Values from experiment

| formula | electron mass [m_e], experimental |
|---|---|
| ZnSe (F-43m, zincblende, 300 K) | 0.145 |
| Ge (density-of-states, 300 K) | 0.553 |
| SiC (F-43m, 3C, density-of-states, one valley) | 0.35 |
| Ga0.97In0.03N0.01As0.99 (film, 9.7e+18 carriers per cm³, n-type, at Fermi level, 298 K) | 0.16 |
| GaP (density-of-states, X minima, including all 3 valleys) | 1.58 |
| C (Fd-3m, diamond, longitudinal) | 1.56 |
| PbS (n-type, nearly spherical band, carrier density of order 1e18 cm-3) | 0.14 |
| InAs | 0.028 |
| Mg2Sn0.7Ge0.3 (polycrystal, density-of-states, Sb-doped n-type, 298 K) | 3.4 |
| Ne (solid, from Wannier series of CH3I impurity) | 0.5 |
| GaAs | 0.0655 |
| BaSnO3 (film, 7.6e+20 carriers per cm³, La-doped, degenerate, at Fermi level) | 0.36 |
| Mg2Si0.5Sn0.5 (polycrystal, 1.9e+20 carriers per cm³, density-of-states, n-type, Sb-doped, two conduction bands) | 0.9 |
| Ga2O3 (C2/m, β (monoclinic)) | 0.28 |
| InP (F-43m, zincblende, bare band edge mass, converted from polaron mass, 4.2 K) | 0.0765 |
| ZnS | 0.3 |